Values from experiment

## BiAlO3 (perovskite, from unit-cell volume)
Experimental results
density: 8.201 g/cm³

## Sc2(SO4)3 (R-3, powder, rhombohedral)
Experimental results
density: 2.565 g/cm³

## As2O3 (claudetite, given as specific gravity, 298 K)
Experimental results
density: 4.15 g/cm³

## Ba(Zn0.33Nb0.67)O3 (perovskite-type)
Experimental results
density: 6.511 g/cm³

## CdSe (F-43m, sphalerite)
Experimental results
density: 5.57 g/cm³

## In2O3 (cubic, 298 K)
Experimental results
density: 7.18 g/cm³

## Si3N4 (P31c, α, observed density, may contain some oxygen)
Experimental results
density: 3.16 g/cm³

## SrNi0.5Re0.5O3 (perovskite, from unit-cell volume)
Experimental results
density: 7.022 g/cm³

## CdCl2 (298 K)
Experimental results
density: 4 g/cm³

## AlPO4 (berlinite, X-ray density, 298 K)
Experimental results
density: 2.618 g/cm³

## Ca4Si2O7F2 (P21/c, cuspidine, calculated from X-ray cell)
Experimental results
density: 2.98 g/cm³

## ZrO2 (ceramic, listed as bulk density)
Experimental results
density: 5.75 g/cm³

## Pt0.899Ir0.101 (composition converted from weight percent)
Experimental results
density: 21.53 g/cm³

## PuF6 (Pnma)
Experimental results
density: 5.158 g/cm³

## Be2C (cubic)
Experimental results
density: 2.44 g/cm³

## Al2Cu (body-centred tetragonal)
Experimental results
density: 4.36 g/cm³